compound	cohesive energy (measured) [kcal/mol]
Al (sublimation enthalpy at 298 K, 298 K)	78
Cd (sublimation energy, 0 K)	26.8